Experimental results

K2TiF6 | measured | melting point 909 °C
CaTiO3 | measured | melting point 1960 °C